Li2GeO3 is an insulator. Its energy gap is 6.0 eV.

$E_g$(Li2In2SiSe6) = 2.54 eV.